Experimental results

## BiCl3 (standard enthalpy of atomisation, 298 K)
Measured results
cohesive energy: 951.2 kJ/mol

## Sr (enthalpy of atomisation at 298 K, 298 K)
Measured results
cohesive energy: 163.6 kJ/mol

## Tl (enthalpy of formation of monatomic gas at 298 K, 298 K)
Measured results
cohesive energy: 181 kJ/mol

## Tb (enthalpy of formation of the gas at 298.15 K, 298 K)
Measured results
cohesive energy: 388.7 kJ/mol

## Os (P63/mmc, hcp, enthalpy of formation of gaseous atoms at 298 K, 298 K)
Measured results
cohesive energy: 791 kJ/mol

## Am (dhcp, enthalpy of sublimation)
Measured results
cohesive energy: 285 kJ/mol

## Y
Measured results
cohesive energy: 424.1 kJ/mol

## Zn (atomization enthalpy at 25 C, 298 K)
Measured results
cohesive energy: 130.4 kJ/mol